Ba0.94Ca0.06Ti0.93Hf0.07O3 (ceramic, rhombohedral-orthorhombic phase boundary, 298 K) by measurement -> piezoelectric coefficient d33 355 pC/N
PbZn0.3033Nb0.6067Ti0.09O3 (rhombohedral perovskite, poled along pseudocubic [001], multidomain, along [001], 298 K) by measurement -> piezoelectric coefficient d33 1570 pC/N
Pb(Mg0.2167Nb0.4333Ti0.35)O3 (ceramic, perovskite, poled, 298 K) by measurement -> piezoelectric coefficient d33 270 pC/N
Bi0.5Na0.5TiO3 (ceramic) by measurement -> piezoelectric coefficient d33 74 pC/N
Bi0.43Pb0.57Sc0.43Ti0.57O3 (rhombohedral perovskite, poled, along [001], 298 K) by measurement -> piezoelectric coefficient d33 1200 pC/N
(Bi0.5Na0.5TiO3)0.94(BaTiO3)0.06 (0.4 wt% CeO2 added) by measurement -> piezoelectric coefficient d33 152 pC/N
Pb0.9Sn0.1Ti0.95Mn0.05O3 (ceramic, tetragonal perovskite) by measurement -> piezoelectric coefficient d33 27 pC/N
Bi0.34Pb0.66Sc0.34Ti0.66O3 (tetragonal perovskite, measured at 60 kV/cm, along [001]) by measurement -> piezoelectric coefficient d33 200 pC/N
Na0.44K0.04Bi0.48Ba0.04TiO3 (ceramic, low field) by measurement -> piezoelectric coefficient d33 170 pC/N
(K0.4425Na0.52Li0.0375)(Nb0.8825Sb0.07Ta0.0475)O3 (ceramic, poled, peak value at optimised sintering and poling) by measurement -> piezoelectric coefficient d33 313 pC/N
CaBi2Nb2O9 (ceramic, Aurivillius bismuth-layered, conventional solid-state sintered) by measurement -> piezoelectric coefficient d33 7.5 pC/N
K0.5Na0.5NbO3 (ceramic, undoped, approximate) by measurement -> piezoelectric coefficient d33 80 pC/N
PbMg0.0833Nb0.1667Zr0.3525Ti0.3975O3 (ceramic, poled ceramic) by measurement -> piezoelectric coefficient d33 530 pC/N
BaTiO3 (single domain, converse effect from lattice strain) by measurement -> piezoelectric coefficient d33 149 pC/N
BaTiO3 (ceramic, poled ceramic, highest value reached) by measurement -> piezoelectric coefficient d33 190 pC/N
Bi3Ti0.8Nb1.2O9 (ceramic, approximate value) by measurement -> piezoelectric coefficient d33 7 pC/N
Na0.5K0.5Nb0.995Mn0.005O3 (flux grown) by measurement -> piezoelectric coefficient d33 161 pC/N